Reported measurements

As measured, (PbS)1.14(NbS2)2 (orthorhombic misfit layer, PbS sublattice) is found to have a unit cell of a = 5.829 Å, b = 5.775 Å, c = 35.86 Å. NH4UF7 (cubic) was studied experimentally, and its unit cell equals a = 13.11 Å. As measured, Ca (Fm-3m, fcc (A1), 298 K) is found to have a unit cell of a = 5.588 Å. As measured, Rb (Im-3m, bcc, 263 K) is found to have a unit cell of a = 5.66 Å.